composition & method & standard entropy [J/(mol K)] \\
\hline
MnMoO4 (C2/m, 298 K) & experiment & 136 \\
VN0.465 (298 K) & experiment & 26.7 \\
HgO (montroydite (red), 298 K) & experiment & 70.25 \\
LiBH4 (298 K) & experiment & 75.9 \\
TeO2 (298 K) & experiment & 74.057 \\
NaI (298 K) & experiment & 98.56 \\
PtI4 (amorphous) & experiment & 281 \\
CaCO3 (R-3c, calcite, 298 K) & experiment & 92.88 \\
Cu5FeS4 (bornite, 298.15 K) & experiment & 398.5 \\
Al2O3(H2O)3 (monoclinic, 298 K) & experiment & 140.2 \\
RbF (298 K) & experiment & 78 \\
Hg2Cl2 (298.15 K) & experiment & 195 \\
Sn (Fd-3m, α (gray tin), 298 K) & experiment & 44.171 \\
KAlSi3O8 (C2/m, sanidine, 298 K) & experiment & 238 \\
Mo (298 K) & experiment & 28.58 \\
CsO2 (tetragonal, 298 K) & experiment & 142.3 \\
Ti2O3 (298 K) & experiment & 78.76 \\
B4C (298 K) & experiment & 27.1 \\
As2O5 & experiment & 106.2 \\
GeO2 (298 K) & experiment & 55.3 \\
Nd3Se4 (298.15 K) & experiment & 359.6 \\
CaWO4 (scheelite, 298 K) & experiment & 126.4 \\
Na2O2 (298 K) & experiment & 94.98 \\
Ti8O15 (298 K) & experiment & 405.7 \\